Band-gap energy
- cadmium phosphorus triselenide (Cd2P2Se6): 2.28 eV
- LiMo6Se8: 0 eV